Values from experiment

| formula | elastic constant C11 [GPa], experimental |
|---|---|
| GaSb | 88 |
| Pb (cubic, adiabatic, 298 K) | 50 |
| LiGaO2 | 140 |
| NH4Cl (cubic) | 37.9 |
| Ge (300 K) | 128.7 |
| NaCl | 49.3 |
| Y3Fe2(FeO4)3 (garnet, 298 K) | 268 |
| CsBr (Pm-3m, CsCl structure, adiabatic, 298 K) | 30.8 |